Experimental results

formula	linear thermal expansion coefficient (measured) [10⁻⁶/K]
Tm2O3 (373 to 573 K)	7.1
SiC (F-43m, 3C, recommended value, 300 K)	2.77
Sn (β, along c, 200 K)	26.5
AlAs (F-43m, zincblende, 300 K)	5.2
Ag (100 K)	14.7
Nb	6.86
LaNiO3 (approximate)	8.2
WSi2 (298 to 773 K)	7.79
Ti (α, 1000 K)	11.6
Mo (rod sample of coating material, 323 to 723 K)	5
Al2O3 (along c, 200 to 273 K)	4.39
Ca0.8Mg1.2Si2O6 (clinopyroxene, mean from room temperature, along a)	8.5
Y3Al5O12	6.14
CaTiO3	14
Sn (tetragonal, linear term at 0 C of quadratic fit to measured length, 273 K)	20.33
Bi (polycrystal, cast, 123 K)	11.36